Experimental results

[measured] Mo (for Nb, 2123 to 2623 K): diffusion prefactor D0 = 14 cm²/s
[measured] MgO (for Mn, 1573 to 1973 K): diffusion prefactor D0 = 4.1e-07 cm²/s
[measured] Co0.938Ni0.062 (for Co, 1486 to 1641 K): diffusion prefactor D0 = 7.4 cm²/s
[measured] Si (enhanced effective diffusion, high P concentration, 50 wt% P2O5 spin-on source, for P, 1273 to 1473 K): diffusion prefactor D0 = 3.4e-06 cm²/s